## HgO (red, orthorhombic, 298 K)
Experimental results
standard entropy: 70.3 J/(mol K)

## In2S3 (298.15 K)
Experimental results
standard entropy: 163.6 J/(mol K)

## Sm2O3 (α, 298 K)
Experimental results
standard entropy: 151.04 J/(mol K)

## Mn (I-43m, α)
Experimental results
standard entropy: 31.8 J/(mol K)